Values from experiment

Task: give the experimental result for Pd ((100) face).
Answer: work function 5.65 eV

Q: What work function has been measured for W (bcc)?
A: 4.55 eV.

Task: give the experimental result for W ((112) face, bcc).
Answer: work function 4.69 eV

Task: give the experimental result for Ir ((110) face, recommended literature value).
Answer: work function 5.42 eV